Experimental results

- NaF: pressure derivative of the bulk modulus (lab-measured) 4.7
- Al2O3 (adiabatic bulk modulus, 298 K): pressure derivative of the bulk modulus (lab-measured) 4.1
- RbBr (Fm-3m, NaCl structure, isothermal, dB_T/dP, 298 K): pressure derivative of the bulk modulus (lab-measured) 5.59
- KI (NaCl structure, from pressure derivatives of single-crystal elastic constants): pressure derivative of the bulk modulus (lab-measured) 5.46
- ThOS: pressure derivative of the bulk modulus (lab-measured) 3
- CeAl2 (Fd-3m, powder, C15 Laves, Murnaghan fit below 15 GPa, helium medium, 298 K): pressure derivative of the bulk modulus (lab-measured) 3
- KI (isothermal, 298 K): pressure derivative of the bulk modulus (lab-measured) 6.16
- BaCO3 (Pnma, witherite, 298 K): pressure derivative of the bulk modulus (lab-measured) 1.93
- CeS: pressure derivative of the bulk modulus (lab-measured) 2.2
- Li (isothermal): pressure derivative of the bulk modulus (lab-measured) 3.51
- Pb: pressure derivative of the bulk modulus (lab-measured) 5.4
- C70 (monoclinic, 236 K): pressure derivative of the bulk modulus (lab-measured) 15